compound	refractive index (lab-measured)
CsI (high-frequency electronic limit, n infinity)	1.743
(NH4)2Mn(SO4)2(H2O)6 (at 656.3 nm, middle principal value, 298 K)	1.4815
Rh (at 632.8 nm)	2.15
As2Se3 (amorphous, glass)	3.3
Fe (at 589 nm, 300 K)	2.8
CaY2(CO3)4(H2O)6 (at 589 nm, kimuraite, natural mineral, about a fifth of Y replaced by lanthanides, greatest principal value)	1.626
Ca3Cr2(SiO4)3 (Ia-3d, at 589 nm, garnet, ideal end-member composition)	1.86
Na3MgCO3PO4 (at 589 nm, bradleyite, least principal value)	1.487
Pb5(VO4)3Cl (at 589 nm, vanadinite, in the basal plane)	2.354
YPO4 (at 589 nm, xenotime, natural mineral, along c)	1.816
LiCaAlF6 (Cr-doped, along c, 298 K)	1.39
ZnO (powder, mean index of pigment)	2.02